formula & method & density [g/cm³] \\
\hline
GeSTe (α) & experiment & 5.1 \\
In2O3 (bcc) & experiment & 7.18 \\
CsI3 & experiment & 4.47 \\
Lu2Si2O7 (Ce-doped) & experiment & 6.2 \\
CsI (doped with 0.06% Tl) & experiment & 4.51 \\
AlSb & experiment & 4.3 \\
ZrC & experiment & 6.675 \\
Au (293 K) & experiment & 19.32 \\